FeAs (orthorhombic crystals) by measurement -> melting point 1303.2 K
Cu (ETP copper) by measurement -> melting point 1356 K
Ag2S (α, fcc anion sublattice) by measurement -> melting point 1115 K
LaVO3 by measurement -> melting point 2353 K
ReF7 (I) by measurement -> melting point 321.4 K
Na2Ca3Si6O16 by measurement -> melting point 1320 K
Ca by measurement -> melting point 1106 K
CdLi (fcc) by measurement -> melting point 822 K
Ge by measurement -> melting point 1210.6 K
Al65Cu20Fe15 (icosahedral quasicrystal) by measurement -> melting point 1163 K
SiO2 (approximate) by measurement -> melting point 2000 K
CdSnP2 by measurement -> melting point 843 K
HgIn2Se4 by measurement -> melting point 1100 K
TiO2 by measurement -> melting point 2085 K
MoOCl4 by measurement -> melting point 374.15 K
Ba (beta, cubic) by measurement -> melting point 1000 K